Experimental results

When Sc4C3 (I-43d, cubic, anti-Th3P4 type, metal-rich side, in equilibrium with Sc2C) is measured, the unit cell is a = 7.208 Å.
Researchers measured ErAs (Fm-3m, NaCl type) and found that its unit cell is a = 5.743 Å.